Values from experiment

Experiment gives S (at about 50 C, 323 K) a heat capacity of 24.1 J/(mol K).

Experiments find that GaSb has a heat capacity of 48 J/(mol K).

Experiment gives Ba (sII, 298.15 K) a heat capacity of 26.4 J/(mol K).

Experiment gives H2O (ice, 273 K) a heat capacity of 38.1 J/(mol K).

Experiment gives Ru (mean over range, 273 to 373 K) a heat capacity of 25.8 J/(mol K).

Experiments find that VC0.88 (298.15 K) has a heat capacity of 31.97 J/(mol K).

Experiment gives LiFeO2 (296.01 K) a heat capacity of 82.64 J/(mol K).

Experiment gives BaSO4 (298 K) a heat capacity of 102 J/(mol K).

Experiment gives K (Im-3m, bcc) a heat capacity of 29.7 J/(mol K).

Experiment gives W (298 K) a heat capacity of 23.9 J/(mol K).

Experiments find that GaAs (extrapolated from 310 K, 300 K) has a heat capacity of 46.4 J/(mol K).

Experiment gives HgO (298 K) a heat capacity of 44.46 J/(mol K).

Experiment gives As2Te3 (C2/m, monoclinic, 298 K) a heat capacity of 127.93 J/(mol K).

Experiments find that Fe (α, bcc, 298 K) has a heat capacity of 25 J/(mol K).

Experiment gives Cr2O3 (298 K) a heat capacity of 128.1 J/(mol K).

Experiment gives P (red, triclinic, 298 K) a heat capacity of 20.7 J/(mol K).

Experiment gives Sr (298.15 K) a heat capacity of 25.15 J/(mol K).

Experiments find that CoCr2O4 (298 K) has a heat capacity of 157.22 J/(mol K).

Experiments find that MoO2 (P21/c, 298 K) has a heat capacity of 55.98 J/(mol K).

Experiments find that CaMgSi2O6 (diopside, mean over range, 273 to 373 K) has a heat capacity of 175 J/(mol K).

Experiments find that S (mean over 0-100 C, 273 to 373 K) has a heat capacity of 24.1 J/(mol K).

Experiment gives Ge (298.15 K) a heat capacity of 23.347 J/(mol K).

Experiment gives SiO2 (α-quartz, 298 K) a heat capacity of 44.4 J/(mol K).

Experiments find that Ti4O7 (298 K) has a heat capacity of 215.87 J/(mol K).